Tl2Sn2S5 (monoclinic, calculated from X-ray cell) by measurement -> density 5.73 g/cm³
BeB12 (tetragonal, related to α-tetragonal boron, 300 K) by measurement -> density 2.36 g/cm³
CdSb (orthorhombic) by measurement -> density 6.92 g/cm³
Os (hexagonal, 293 K) by measurement -> density 22.587 g/cm³
NaNd(SO4)2 (P-1) by measurement -> density 3.88 g/cm³
Pt (given as relative density) by measurement -> density 21.5 g/cm³
Al2SiO5 (Pnma, sillimanite, specific gravity of mineral) by measurement -> density 3.23 g/cm³
CaF2 (293 K) by measurement -> density 3.18 g/cm³
Ce (β, hexagonal, 298 K) by measurement -> density 6.66 g/cm³
K2ZnSn2Se6 (tetragonal, calculated from the unit cell) by measurement -> density 4.366 g/cm³
AlN (ceramic, 99.3% dense, plasma activated sintered) by measurement -> density 3.24 g/cm³
Ca2Sb (I4mm) by measurement -> density 3.65 g/cm³
RuAs2 (Pnnm, loellingite, 298 K) by measurement -> density 8.364 g/cm³
KAlSi3O8 by measurement -> density 2.56 g/cm³
RbCd4Ga5Se12 (hexagonal setting of rhombohedral cell, calculated from X-ray cell) by measurement -> density 5.218 g/cm³
Cu3Sr8In4N5 (orthorhombic, calculated from X-ray cell) by measurement -> density 5.26 g/cm³
SiO2 (amorphous, film, dry thermal oxide) by measurement -> density 2.25 g/cm³
Cu0.706Zn0.294 (α (fcc), 70-30 brass by weight, 298 K) by measurement -> density 8.5 g/cm³
CoAl by measurement -> density 6.07 g/cm³
FeTiO3 (R-3, ilmenite, from unit cell) by measurement -> density 4.786 g/cm³
Ca3Zn (Cmcm, Re3B type, X-ray density) by measurement -> density 2.2 g/cm³
Rb (293 K) by measurement -> density 1.529 g/cm³
ZnGa2Se4 by measurement -> density 5.13 g/cm³
SrCl2 (Fm-3m, fluorite, C1) by measurement -> density 3.094 g/cm³
Cu (native copper) by measurement -> density 9 g/cm³
Pt0.908Ru0.092 by measurement -> density 20.57 g/cm³
K0.89Na0.06Rb0.05Al1.3Li1.7Al0.6Si3.4O10(OH)0.5F1.5 (C2/m, polylithionite 1M, from cell volume) by measurement -> density 2.825 g/cm³
I2 (Cmce, orthorhombic, A14) by measurement -> density 4.933 g/cm³
NaCl (halite) by measurement -> density 2.15 g/cm³
CrSi (P213, B20) by measurement -> density 5.22 g/cm³
PbSO4 (anglesite) by measurement -> density 6.39 g/cm³
CaF2 (Fm-3m, fluorite, specific gravity, 298 K) by measurement -> density 3.18 g/cm³